Fe0.839Cr0.161 (for Fe, 998 to 1050 K) by measurement -> diffusion prefactor D0 0.27 cm²/s
Cr0.51Fe0.49 (for Cr, 1273 to 1548 K) by measurement -> diffusion prefactor D0 40 cm²/s
Pb (interstitial, for Au) by measurement -> diffusion prefactor D0 0.005 cm²/s
Si (for B) by measurement -> diffusion prefactor D0 30 cm²/s